Q: What density has been measured for KMgSO4Cl(H2O)3 (C2/m, kainite, specific gravity)?
A: 2.2 g/cm³.

Task: give the experimental result for Mn(IO3)2 (hexagonal, from lattice constants).
Answer: density 4.934 g/cm³

Task: give the experimental result for WCl6 (rhombohedral, 298 K).
Answer: density 3.52 g/cm³

Task: give the experimental result for Y2SiO5.
Answer: density 4.44 g/cm³

Q: What density has been measured for LiNbO3 (R3c)?
A: 4.618 g/cm³.

Task: give the experimental result for Mg2C3 (β, monoclinic).
Answer: density 2.58 g/cm³

Task: give the experimental result for Cu (electrolytic copper conductor wire).
Answer: density 8.9 g/cm³

Task: give the experimental result for WB (I41/amd, α, tetragonal Bg α-MoB-type).
Answer: density 16 g/cm³